Laboratory data

In the laboratory, MoS2 (at 852 nm, molybdenite, in the basal plane) shows a refractive index of 4.336.